C (diamond)
Band gap: 5.47 eV

C2ReW
Band gap: 0 eV